Measured properties

compound	resistivity (measured) [μΩ cm]
Pb (fcc, 293 K)	21
As (residual resistivity subtracted, 295 K)	29
Ni (99.95% purity including Co, 293 K)	6.8
V3Ge (cubic)	89
Sn (I41/amd, β (white tin), electrical conductivity)	11
Bi2Sr2CaCu2O8 (in the basal plane, 100 K)	50
Cu0.787Ni0.213	28
Gd21Fe79 (amorphous, film, 4.2 K)	195
Pb (Fm-3m, fcc, 293 K)	21
Ir (200 K)	3.2
U (polycrystal, α, 99.79% pure, rolled strip annealed 8 h at 600 °C, 90 K)	11
Bi (273 K)	106
TiSi2 (C54, lowest value reached, 298 K)	12
Cu (oxygen-free high-conductivity, annealed, 300 K)	1.7
Zr87Si13 (amorphous)	270
Ca (293 K)	3.4
Sn (393 K)	16
Al0.1103Cu0.8897 (400 K)	11
Na (Im-3m, bcc, 295 K)	4.7
BaRuO3 (film, 4H, 460 nm epitaxial film with anti-phase boundaries and misfit dislocations, about twice bulk crystal value, in the basal plane, 295 K)	810
TiSi2 (C49)	60
W (288 K)	5.3
W (1000 K)	24
Rb (291 K)	13